Laboratory data

Te (α-Se type, within the spiral chain, for Te-Te) by measurement -> bond length 2.83 Å
Co (P63/mmc, hcp, for Co-Co) by measurement -> bond length 2.507 Å
Bi4Ge3O12 (I-43d, eulytite, for Ge-O) by measurement -> bond length 1.75 Å
NH4(UO2)(AsO4)(H2O)3 (shortest bond, in uranyl group, for U-O) by measurement -> bond length 1.73 Å
Dy2Ti2O7 (Fd-3m, pyrochlore, nearest Dy-Dy distance, not a chemical bond, for Dy-Dy) by measurement -> bond length 3.58 Å
Ca2N (R-3m, for Ca-N) by measurement -> bond length 2.43 Å
K2Cr2O7 (mean non-bridging Cr-O bond, for Cr-O) by measurement -> bond length 1.63 Å
Fe2SiO4 (Fd-3m, ahrensite, for Si-O) by measurement -> bond length 1.668 Å
KAlSi3O8 (low microcline, mean over T2O tetrahedron, Pellotsalo, for Si-O) by measurement -> bond length 1.611 Å
MnNb3S6 (P6322, ordered 2s-NbS2 type, Nb(1) site, for Nb-S) by measurement -> bond length 2.47 Å
ThNi2Si2 (I4/mmm, ThCr2Si2 type, for Ni-Si) by measurement -> bond length 2.32 Å
LiFePO4 (Pnma, olivine, shortest of four distinct Fe-O distances, for Fe-O) by measurement -> bond length 2.064 Å
KSrBP2O8 (I-42d, longer P-O bond, O(2) bridging to B, for P-O, 298 K) by measurement -> bond length 1.579 Å
(S5N5)(AlCl4) (orthorhombic, mean, first AlCl4 unit, for Al-Cl) by measurement -> bond length 2.114 Å
GePtSe (Pca21, mean of 3, for Pt-Se) by measurement -> bond length 2.555 Å
Th2N2Te (I4/mmm, U2N2Sb type, for Th-N) by measurement -> bond length 2.38 Å